CsCl (β, 423 to 733 K) was studied experimentally, and its activation energy of ionic conduction equals 1.1 eV.

As measured, LiZr2(PO4)3 (β', for Li, 423 to 573 K) is found to have an activation energy of ionic conduction of 0.91 eV.

As measured, (ZrO2)0.92(Y2O3)0.08 (ceramic, total grain plus grain-boundary, microwave sintered 1450 C with 15 min dwell, density 5.70 g/cm3, for O) is found to have an activation energy of ionic conduction of 0.93 eV.

La0.9Tb0.1NbO4 (C2/c, ceramic, monoclinic fergusonite, total conductivity (grain plus grain boundary), wet air, below 500 C, from ln(sigma T), for H) was studied experimentally, and its activation energy of ionic conduction equals 1.2 eV.

HSbO3(H2O)0.5 (cubic, for H) was studied experimentally, and its activation energy of ionic conduction equals 0.39 eV.

La0.99Ca0.01F2.99 (ceramic, LaF3 type solid solution, for F, 576 to 777 K) was studied experimentally, and its activation energy of ionic conduction equals 0.25 eV.

As measured, LiBr (polycrystal, high-temperature region, 623 to 773 K) is found to have an activation energy of ionic conduction of 1.2 eV.

LiF (intrinsic) was studied experimentally, and its activation energy of ionic conduction equals 2.2 eV.

Gd2(Zr0.4Ti0.6)2O7 (Fd-3m, ceramic, pyrochlore, intrinsic, bulk, from ln(sigma T), common value for 40-100% Zr, for O, 873 to 1673 K) was studied experimentally, and its activation energy of ionic conduction equals 0.8 eV.

Ce0.9Gd0.1O1.95 (Fm-3m, fluorite, for O) was studied experimentally, and its activation energy of ionic conduction equals 0.64 eV.

As measured, Ce0.9Gd0.1O1.95 (ceramic, from Arrhenius fit of sigma*T, for O) is found to have an activation energy of ionic conduction of 0.64 eV.

As measured, Na3.4Zr1.6Sc0.4Si2PO12 (for Na) is found to have an activation energy of ionic conduction of 0.26 eV.